Values from experiment

When ZnO (P63mc, wurtzite, 298 K) is measured, the unit cell is a = 3.25 Å, c = 5.21 Å.
When RbCuF3 (powder, tetragonal distorted perovskite, smaller tetragonal cell, 298 K) is measured, the unit cell is a = 4.26 Å, c = 3.95 Å.
When Sn2Mn (I4/mcm, CuAl2 type (C16)) is measured, the unit cell is a = 6.65 Å, c = 5.43 Å.
Researchers measured CsBa2SnS4Cl (α, monoclinic) and found that its unit cell is b = 8.79 Å.
Researchers measured SrLaAlO4 (I4/mmm, Ruddlesden-Popper type) and found that its unit cell is a = 3.75 Å, c = 12.65 Å.
Researchers measured BiVO4 (orthorhombic) and found that its unit cell is b = 5.05 Å, c = 12 Å.
Researchers measured Mn5(AsO3OH)2(AsO4)2(H2O)4 (villyaellenite) and found that its unit cell is a = 18.02 Å, b = 9.26 Å, c = 9.77 Å.
Researchers measured Cr7C3 (polycrystal, not irradiated) and found that its unit cell is a = 14 Å, c = 4.52 Å.
Researchers measured BaZrO3 (cubic) and found that its unit cell is a = 4.19 Å.
Researchers measured CaCd2 (P63/mmc, MgZn2 type) and found that its unit cell is a = 5.99 Å, c = 9.65 Å.
Researchers measured Gd(HCO3)3(H2O)5 (monoclinic, unique axis c) and found that its unit cell is a = 6.88 Å, b = 9.57 Å, c = 18.87 Å.
When Mg0.9753Sn0.0247 (P63/mmc, A3) is measured, the unit cell is a = 3.21 Å, c = 5.22 Å.
Researchers measured Ti2N (I41/amd, tetragonal ordered, annealed at 800 K) and found that its unit cell is a = 4.23 Å, c = 8.45 Å.
When FeO(OH) (akaganeite (β)) is measured, the unit cell is a = 10.53 Å.
Researchers measured Cr2O3 (R-3c, corundum, 298 K) and found that its unit cell is c = 13.59 Å.
When LuFeCoO4 (R-3m, (1,1)-type) is measured, the unit cell is c = 25.27 Å.
Researchers measured Hg3Se2Br2 (orthorhombic) and found that its unit cell is a = 17.7 Å.
Researchers measured Ba14CaN6Na17 (293 K) and found that its unit cell is a = 11.14 Å, b = 12.06 Å, c = 13.72 Å.
When Nd2Al0.5Si2.5O3.5N3.5 (tetragonal M' phase) is measured, the unit cell is a = 7.76 Å.
When YFe10.2Si1.8 (I4/mmm, powder, ThMn12 type, 298 K) is measured, the unit cell is a = 8.34 Å, c = 4.75 Å.
Researchers measured HoBa2Cu3O7 (123, O7-delta) and found that its unit cell is a = 3.88 Å, b = 3.82 Å, c = 11.68 Å.
When NbB (orthorhombic) is measured, the unit cell is a = 3.3 Å, b = 8.72 Å, c = 3.16 Å.
Researchers measured Cr3Si (A15) and found that its unit cell is a = 4.56 Å.
Researchers measured Ga (orthorhombic, 293 K) and found that its unit cell is a = 4.52 Å, b = 4.53 Å, c = 7.66 Å.
Researchers measured Ti2CdC (211 MAX phase) and found that its unit cell is a = 3.1 Å, c = 14.41 Å.
When AlPO4 (powder, AlPO4-25, Ibam, Z = 24, 298 K) is measured, the unit cell is a = 15.09 Å, b = 18.76 Å, c = 8.36 Å.
When Pb6Sn2FeSb2S14 (potosiite) is measured, the unit cell is a = 5.92 Å, b = 5.94 Å, c = 17.24 Å.
Researchers measured LiBH4 (hexagonal, 473 K) and found that its unit cell is a = 4.3 Å, c = 6.99 Å.
Researchers measured Cu3Sb (β, cF16) and found that its unit cell is a = 6.01 Å.
When SrRuO3 (GdFeO3 type) is measured, the unit cell is a = 5.53 Å, b = 5.57 Å, c = 7.85 Å.
When ThMn2 (P63/mmc, C14) is measured, the unit cell is a = 5.48 Å, c = 8.95 Å.
Researchers measured Hg3O2Cl2 and found that its unit cell is a = 7.16 Å, b = 6.87 Å, c = 6.86 Å.